Values from experiment

Researchers measured MgO(Al2O3)2.6 (spinel, 298 K) and found that its density is 3.619 g/cm³.

Researchers measured Sr3Ga2P4 (monoclinic, X-ray density, 200 K) and found that its density is 3.931 g/cm³.

When Cu2SnS3 (cubic, X-ray density) is measured, the density is 4.69 g/cm³.

Researchers measured HgSe (F-43m, tiemannite, calculated from X-ray cell) and found that its density is 8.239 g/cm³.